Measured properties

When LaCuOSe (approximate, p-type) is measured, the band gap is 2.8 eV.
Researchers measured AlP (F-43m, zincblende, indirect, 300 K) and found that its band gap is 2.5 eV.
Researchers measured PbSe (Fm-3m, NaCl type, direct, at L point, 77 K) and found that its band gap is 0.2 eV.
Researchers measured CdTe and found that its band gap is 1.5 eV.